Laboratory data

Zn3(PO4)2(H2O)4 (at 589 nm, middle principal value) by measurement -> refractive index 1.6
KCl (at 308.227 nm) by measurement -> refractive index 1.5
Ge (at 1799 nm) by measurement -> refractive index 4.1
Ca4H(PO4)3(H2O)2.5 (at 589 nm, greatest principal value, 298 K) by measurement -> refractive index 1.6
K2Zn(CN)4 (violet light) by measurement -> refractive index 1.4
Li(N2H5)BeF4 (at 644 nm, middle principal value) by measurement -> refractive index 1.4
Ni (at 9537 nm) by measurement -> refractive index 6.4
KAlSi3O8 (at 589 nm, orthoclase, mean of the principal indices) by measurement -> refractive index 1.5
SbI3 (R-3, at 671 nm, in the basal plane) by measurement -> refractive index 2.8
Al2O3 (at 694.3 nm, ruby, Cr-doped) by measurement -> refractive index 1.8
Pr2O2(SO4) (at 589 nm, texasite, greatest principal value) by measurement -> refractive index 1.9
SiO2 (amorphous, film, plasma-grown) by measurement -> refractive index 1.5
Sr5(PO4)3Cl (at 589 nm, along c) by measurement -> refractive index 1.7
ZnSe (at 4000 nm) by measurement -> refractive index 2.4
KCl (at 632 nm) by measurement -> refractive index 1.5
RbH2PO4 (at 600 nm, in the basal plane) by measurement -> refractive index 1.5
AgBr (at 400 nm, face centered cubic) by measurement -> refractive index 2.4
Fe (at 540 nm, 298 K) by measurement -> refractive index 2.6
CaWO4 (at 589 nm, scheelite, mean of highest and lowest indices) by measurement -> refractive index 1.9
NaBO2(H2O)2 (at 589 nm, middle principal value) by measurement -> refractive index 1.5
SrO (Fm-3m, at 656 nm, rock-salt) by measurement -> refractive index 1.9
MgAl2(SO4)4(H2O)22 (at 589 nm, greatest principal value) by measurement -> refractive index 1.5
ZrSiO4 (at 589 nm, zircon, greatest principal value) by measurement -> refractive index 2
K4Mn(VO4)3 (at 589 nm, least principal value) by measurement -> refractive index 1.9